By experiment, one obtains for ZnSe (for Cu, 470 to 840 K) an activation energy of diffusion of 64 kJ/mol.
Measurements on CoFe (polycrystal, α, for Fe, 1068 to 1218 K) yield an activation energy of diffusion of 230.3 kJ/mol.
Measurements on Al2O3 (preannealed, in vacuum, for O) yield an activation energy of diffusion of 787 kJ/mol.
Measurements on Mo (Im-3m, bcc, for Mo) yield an activation energy of diffusion of 460.6 kJ/mol.